Reported measurements

formula	ordered moment (measured) [μB]
NiO (for Ni)	1.9
Cr (bulk, for Cr)	0.4